formula & method & refractive index \\
\hline
Si (film, at 532 nm, 0.5 um film on sapphire, unexcited, 298 K) & experiment & 4.06 \\
Mg(UO2)2(PO4)2(H2O)8 (at 589 nm, middle principal value) & experiment & 1.574 \\
Te (at 14000 nm, least principal value) & experiment & 4.79 \\
ZnS (cubic, point group -43m) & experiment & 2.37 \\
FeSO4(H2O) (at 589 nm, szomolnokite) & experiment & 1.623 \\
NH4H2PO4 (least principal value) & experiment & 1.47 \\
GaP (at 520 nm, 300 K) & experiment & 3.65 \\
CaWO4 (long-wavelength electronic limit n_inf, extrapolated, in the basal plane) & experiment & 1.884 \\
GeO2 (at 589 nm, 4-coordinate polymorph) & experiment & 1.708 \\
Rb2Ni(SO4)2(H2O)6 (at 535 nm, middle principal value) & experiment & 1.4987 \\
SrCl2 (Fm-3m) & experiment & 1.6 \\
HgS (at 671 nm, cinnabar, natural mineral, in the basal plane) & experiment & 2.819 \\
Si (diamond, 300 K) & experiment & 3.4 \\
CsI & experiment & 1.74 \\
V2O5 (film, at 600 nm, sol-gel, sol synthesized at 25 °C, annealed 320 °C, slightly non-stoichiometric) & experiment & 2 \\
BeAl2O4 (chrysoberyl, yellow light, middle principal value) & experiment & 1.7484 \\